Laboratory data

| formula | unit cell, measured |
|---|---|
| Mn7C3 (Cr7C3 type) | a = 13.9 Å, c = 4.54 Å |
| HgYb (Pm-3m, CsCl type, 298 K) | a = 3.735 Å |
| SrLu2S4 (CaFe2O4 type) | a = 11.71 Å, b = 14.09 Å, c = 3.9 Å |
| Ge0.33NbS2 (P63/mmc) | a = 5.767 Å, c = 13.518 Å |
| Cu0.9223Ti0.0777 (Fm-3m, A1 (fcc)) | a = 3.642 Å |
| (PbS)1.12VS2 (PbS (Q) subcell of misfit layer compound) | a = 5.728 Å, b = 5.789 Å, c = 23.939 Å |
| Er2Pd2O7 (Fd-3m, pyrochlore) | a = 10.103 Å |
| Fe2Ta (hP12) | a = 4.82 Å |
| Nd3Co13B2 (P6/mmm, 298 K) | a = 5.072 Å |
| LiLaPbTeO6 (cubic) | a = 7.98 Å |
| NH4Cl (Fm-3m, NaCl type, 523 K) | a = 6.53 Å |
| KYbSiS4 (monoclinic) | b = 6.555 Å |
| Ag3AsS3 (xanthoconite) | a = 12 Å, b = 6.26 Å, c = 17.08 Å |
| Nb0.731Sn0.269 (Pm-3n, powder, A15, annealed at 700 C and quenched) | a = 5.286 Å |
| LaN (Fm-3m, NaCl type) | a = 5.302 Å |
| Hg2I2 (tetragonal) | a = 4.92 Å, c = 11.61 Å |